Experimental results

compound & method & hyperfine field [kOe] \\
\hline
NpAl3 (Pm-3m, powder, AuCu3 type, for Np, 4.2 K) & experiment & 2630 \\
EuCO3 (151Eu, Eu2+, for Eu, 0.054 K) & experiment & 319 \\
Fe (bulk, for Fe, 4.2 K) & experiment & 340 \\
Fe3O4 (magnetite, spinel, A site Fe3+, for Fe, 300 K) & experiment & 491 \\